Values from experiment

As measured, NaAlSi2O6 (jadeite, along a, 297 to 1073 K) is found to have a linear thermal expansion coefficient of 8.5 10⁻⁶/K.
ZnSe (100 K) was studied experimentally, and its linear thermal expansion coefficient equals 2.57 10⁻⁶/K.
Zr (in the basal plane, 300 K) was studied experimentally, and its linear thermal expansion coefficient equals 4.7 10⁻⁶/K.
BeO (ceramic, 99.5% pure, 293 to 873 K) was studied experimentally, and its linear thermal expansion coefficient equals 8.1 10⁻⁶/K.
As measured, Al (99.5% purity, 293 to 873 K) is found to have a linear thermal expansion coefficient of 28.5 10⁻⁶/K.
As measured, Mo (1273 K) is found to have a linear thermal expansion coefficient of 5.5 10⁻⁶/K.
As measured, Cd (along c, 100 K) is found to have a linear thermal expansion coefficient of 59.7 10⁻⁶/K.
NaHf2(PO4)3 (R-3c, polycrystal, NZP type, average from measured axial expansions, 298 to 1273 K) was studied experimentally, and its linear thermal expansion coefficient equals 1.8 10⁻⁶/K.
As measured, Mg (P63/mmc, hcp, along c, 90 to 193 K) is found to have a linear thermal expansion coefficient of 20.3 10⁻⁶/K.
As measured, Si (cubic) is found to have a linear thermal expansion coefficient of 3 10⁻⁶/K.
Ti (commercially pure) was studied experimentally, and its linear thermal expansion coefficient equals 8 10⁻⁶/K.
As measured, As2S3 (amorphous, 293 K) is found to have a linear thermal expansion coefficient of 22.5 10⁻⁶/K.